yttrium oxysulphide (Y2O2S)
Forbidden gap: 4.7 eV

yttrium
Forbidden gap: 0 eV